Ni56.6Al43.4 (Pm-3m, B2, for Ni, 1050 to 1500 K) | experimental | activation energy of diffusion 231 kJ/mol
Mg2SiO4 (forsterite, for Ni, along c, 1422 to 1507 K) | experimental | activation energy of diffusion 193 kJ/mol